Laboratory data

compound, source, density [g/cm³]
MoBe12 (body-centered tetragonal), measured, 3